CsInSn₂S₆ is a semiconductor with a band gap of about 2.47 eV. With a band gap of 3.7 eV, InOOH is a wide-gap material.